[measured] U3Sb4: Curie-Weiss temperature = 148 K
[measured] NiCl2 (hexagonal layer): Curie-Weiss temperature = 68 K
[measured] TiBe1.9Cu0.1 (fit between 35 and 120 K): Curie-Weiss temperature = -2.5 K
[measured] Fe3Si4O10(OH)2 (powder, minnesotaite, powder average): Curie-Weiss temperature = 38 K
[measured] KMn0.195Ni0.805F3: Curie-Weiss temperature = -238 K
[measured] MnO (NaCl type, rhombohedrally distorted): Curie-Weiss temperature = -610 K
[measured] PuF4 (fit over 200-450 K): Curie-Weiss temperature = -100 K
[measured] CoTiO3: Curie-Weiss temperature = -9.2 K
[measured] Gd0.73Mg0.27 (amorphous): Curie-Weiss temperature = 133 K
[measured] GdSb (Fm-3m, NaCl type): Curie-Weiss temperature = -31 K
[measured] Gd (P63/mmc, α (hcp), polycrystal or directional average): Curie-Weiss temperature = 317 K
[measured] TbNi2B2C (directional average): Curie-Weiss temperature = -0.53 K
[measured] Fe2GeO4 (Fd-3m, spinel): Curie-Weiss temperature = -15 K
[measured] Tb0.2Gd0.8Al2: Curie-Weiss temperature = 160 K
[measured] MnTe (P63/mmc, B8): Curie-Weiss temperature = -584 K
[measured] La1.85Sr0.15Cu0.9Ni0.1O4 (tetragonal, fit 20-300 K with temperature-independent term): Curie-Weiss temperature = -2 K
[measured] CaLaBaCu2.94Fe0.06O7 (Curie-Weiss fit 80-300 K with constant term): Curie-Weiss temperature = -4.5 K
[measured] FeTe2: Curie-Weiss temperature = -320 K
[measured] FeS (stoichiometric): Curie-Weiss temperature = -1160 K
[measured] CuCr1.2Ti0.8S4 (Fd-3m, spinel): Curie-Weiss temperature = 105 K
[measured] CeTl3 (Pm-3m, AuCu3 type): Curie-Weiss temperature = -7 K
[measured] RbNiBr3: Curie-Weiss temperature = -155 K
[measured] SmS: Curie-Weiss temperature = -201 K
[measured] MnAl2O4 (Fd-3m, spinel): Curie-Weiss temperature = -158 K